composition, source, thermal conductivity [W/(m K)]
"TiNiSn (F-43m, half-Heusler, lattice part, as cast, electronic part subtracted by Wiedemann-Franz, 298 K)", measured, 6.9
"PbSe (4.2e+19 carriers per cm³, lattice part, p-type, Na and Cl doped, grown with 4.5 NaCl per PbSe, 660 K)", measured, 0.72
"C (Fd-3m, diamond)", measured, 2040
CaB6, measured, 70
BeO (1200 K), measured, 32.9
"ThO2 (polycrystal, hot pressed, 366.5 K)", measured, 13
"U (polycrystal, high purity, β-treated, 298 K)", measured, 25.6
"Si3N4 (ceramic, hot pressed, density 3.27 g/cm3)", measured, 29